Experimental results

- PrCs(PO3)4 (type VI): monoclinic angle β (experimental) 99.66 °
- NaCrP2O7 (NaFeP2O7 (II) type): monoclinic angle β (experimental) 111.72 °
- Fe3Se4 (monoclinic, I2/m setting, 81 K): monoclinic angle β (experimental) 91.66 °
- Ni(NH3)4(NO2)2 (trans, monoclinic, 295 K): monoclinic angle β (experimental) 114.8 °
- HBO2 (monoclinic β, P21/a setting): monoclinic angle β (experimental) 93.253 °
- Fe0.9Cu0.1NbO4 (polycrystal, monoclinic, nominal composition, 298 K): monoclinic angle β (experimental) 90.12 °
- Cs4Si2S6 (monoclinic): monoclinic angle β (experimental) 100.12 °
- Dy2Co3Ge5 (Lu2Co3Si5 type): monoclinic angle β (experimental) 92 °
- CaAl2(Si2Al2)O10(OH)2 (margarite): monoclinic angle β (experimental) 95 °
- Al5Sb3O14(OH)2 (bahianite): monoclinic angle β (experimental) 90.94 °
- NH4SCN: monoclinic angle β (experimental) 97.58 °
- Li3HfSe3: monoclinic angle β (experimental) 98.1 °
- Cr(NH3)4F2I(H2O) (trans isomer): monoclinic angle β (experimental) 98.47 °
- Ca2Mg5Si8O22F2 (fluor-tremolite, tremolite type): monoclinic angle β (experimental) 104.52 °
- V6C5 (monoclinic, ordered carbon vacancies): monoclinic angle β (experimental) 109.47 °
- W20O58 (β): monoclinic angle β (experimental) 95.72 °
- (PbS)1.12VS2 (monoclinic misfit layer, VS2 sublattice): monoclinic angle β (experimental) 94.61 °
- FeWO4 (wolframite): monoclinic angle β (experimental) 90 °
- K3Nd(VO4)2: monoclinic angle β (experimental) 90.83 °
- Ba2.62Pb1.38Sb4S10: monoclinic angle β (experimental) 99.488 °
- Ca4MgAl4(PO4)6(OH)4(H2O)12 (montgomeryite): monoclinic angle β (experimental) 91.55 °
- ReCl5 (monoclinic): monoclinic angle β (experimental) 109.03 °
- EuGa2P2 (monoclinic, 100 K): monoclinic angle β (experimental) 95.522 °
- SnHPO4: monoclinic angle β (experimental) 98.74 °
- TiFeH1.9 (monoclinic): monoclinic angle β (experimental) 97 °
- CsGaGeS4 (monoclinic): monoclinic angle β (experimental) 111.89 °
- Zn2(MoO4)SeO3 (monoclinic): monoclinic angle β (experimental) 98.413 °
- CaMg(PO4)(OH) (panasqueiraite): monoclinic angle β (experimental) 112.33 °
- V(PO3)3 (C form): monoclinic angle β (experimental) 97.94 °
- K1.52Sn2.96Bi7.52Se15: monoclinic angle β (experimental) 98.55 °
- Al2Si2O5(OH)4 (dickite): monoclinic angle β (experimental) 96.75 °
- Na2Mg(SO4)2(H2O)4 (astrakhanite (blödite)): monoclinic angle β (experimental) 100.6 °